Nd2Te3 (I-43d, Th3P4-defect structure) by measurement -> melting point 1890 K
Si by measurement -> melting point 1700 K
BaTi4O9 by measurement -> melting point 1700 K
YF3 (I) by measurement -> melting point 1420 K
Se (equilibrium melting temperature of polymeric selenium) by measurement -> melting point 494 K
HgI2 (β, orthorhombic) by measurement -> melting point 529 K
Kr (solid, at 1 bar) by measurement -> melting point 115 K
CuAlS2 (I-42d) by measurement -> melting point 1570 K
NH4H2PO4 by measurement -> melting point 463 K
AlCl3 (C2/m, AlCl3 type) by measurement -> melting point 466 K
TaC by measurement -> melting point 4270 K
Cu0.978Ge0.022 (α(Cu) solid solution, liquidus temperature) by measurement -> melting point 1350 K
LaTe (cubic, column does not distinguish melting from decomposition) by measurement -> melting point 2000 K
CaCl2 (tetragonal) by measurement -> melting point 1040 K
(SiOCl2)4 by measurement -> melting point 350 K
LiClO3 by measurement -> melting point 401 K
Mg by measurement -> melting point 929 K
Ga2EuTe4 by measurement -> melting point 1280 K
SnTe (Fm-3m, cubic) by measurement -> melting point 1080 K
NaAlSi3O8 (high albite) by measurement -> melting point 1370 K
InCl (I) by measurement -> melting point 498 K
Be (hcp) by measurement -> melting point 1560 K
F2 (solid, freezing temperature at 1 atm) by measurement -> melting point 54 K
Al63Cu25Fe12 (icosahedral quasicrystal) by measurement -> melting point 1170 K
Mo3Al (cubic, melting or decomposition, not distinguished) by measurement -> melting point 2420 K
Fe2O3 (haematite) by measurement -> melting point 1840 K
BaSO4 (cubic) by measurement -> melting point 1850 K
UO2 (uraninite) by measurement -> melting point 3120 K
TaC (ccp) by measurement -> melting point 4150 K
Xe (solid, triple point) by measurement -> melting point 161 K
Li (Im-3m, bcc) by measurement -> melting point 454 K
HgBr2 by measurement -> melting point 510 K